Experimental results

TlPb4Sb7As2S18 (boscardinite) by measurement -> unit cell c = 22.497 Å
V7S8 (P3221, eliopoulosite, natural, about 6% Ni, Fe, Co, Mo for V) by measurement -> unit cell a = 6.689 Å, c = 17.403 Å
BaRuO3 (9H layered hexagonal) by measurement -> unit cell a = 5.75 Å, c = 21.6 Å
Mg3AlBN4 (rhombohedral) by measurement -> unit cell a = 3.439 Å, c = 31.43 Å
Ni5P4 (Ni5P4 type, in Ni-P-Sn sample annealed at 200 °C) by measurement -> unit cell a = 6.797 Å, c = 11.015 Å
AuMg3 (hP8) by measurement -> unit cell a = 4.64 Å
TiSi2 (C54) by measurement -> unit cell a = 8.267 Å, b = 4.8 Å, c = 8.55 Å
Sb2O4 (powder, orthorhombic) by measurement -> unit cell a = 5.44 Å, b = 4.815 Å, c = 11.775 Å
BaTiO3 (powder, tetragonal) by measurement -> unit cell a = 3.997 Å, c = 4.024 Å
S (orthorhombic) by measurement -> unit cell a = 10.47 Å, b = 24.49 Å
Fe2Al4(SiO4)2O2(OH)4 (chloritoid) by measurement -> unit cell a = 9.5 Å, b = 5.48 Å, c = 9.16 Å
(SnSe)1.15(V1.23Se2)1 (film, VSe2 sublattice of misfit layer compound) by measurement -> unit cell a = 3.408 Å
GdBa2Cu3O7 (nominal O7) by measurement -> unit cell a = 3.84 Å
Pb(Zr0.52Ti0.48)0.9625Fe0.05O3 (P4mm, powder, tetragonal, nominal composition, coexisting with rhombohedral phase, 298 K) by measurement -> unit cell a = 4.032 Å, c = 4.061 Å
TbMnO3 (orthorhombic perovskite, from nitrate solution, oxygen content not analysed) by measurement -> unit cell a = 5.297 Å, b = 5.831 Å, c = 7.403 Å
BaSeO4 (baryte type) by measurement -> unit cell a = 9.006 Å, b = 5.69 Å, c = 7.353 Å
MgHPO3(H2O)6 (R3, hexagonal setting) by measurement -> unit cell a = 8.828 Å, c = 9.104 Å
Ag2Te (cubic II) by measurement -> unit cell a = 6.585 Å
V5Al8 (I-43m, powder, gamma brass, Cu5Zn8 type (D8_2)) by measurement -> unit cell a = 9.222 Å
YBa2Cu3O7 (orthorhombic, oxygen content 7-x) by measurement -> unit cell a = 3.82 Å, b = 3.893 Å, c = 11.688 Å
CaSb2O6 (P-31m) by measurement -> unit cell a = 5.22 Å, c = 5.01 Å
SeO2 (downeyite) by measurement -> unit cell a = 8.36 Å, c = 5.07 Å
Nd2SiS5 (monoclinic) by measurement -> unit cell a = 7.74 Å, b = 7.48 Å, c = 12.434 Å
Na3.7Sn0.8Sb0.2S3.9Br0.1 (tetragonal) by measurement -> unit cell a = 13.85 Å, c = 27.606 Å
K3Bi (P63/mmc, LT, Na3As type, phase stable below 673 K) by measurement -> unit cell a = 6.178 Å, c = 10.933 Å
BaFe2Ru4O11 (P63/mmc) by measurement -> unit cell a = 5.867 Å, c = 13.489 Å
BaNpO3 (Pm-3m, cubic perovskite) by measurement -> unit cell a = 4.357 Å
DyCo2B2 (I4/mmm, 298 K) by measurement -> unit cell a = 3.546 Å
NiTiO3 (R-3, E2_2) by measurement -> unit cell a = 5.05 Å, c = 13.85 Å
NaIn(WO4)2 (powder) by measurement -> unit cell a = 10.08 Å, b = 5.81 Å, c = 5.03 Å
SmMgF4 (powder) by measurement -> unit cell a = 3.965 Å, b = 14.44 Å, c = 5.661 Å
UO2SeO4(H2O)4 by measurement -> unit cell a = 14.653 Å, b = 10.799 Å, c = 12.664 Å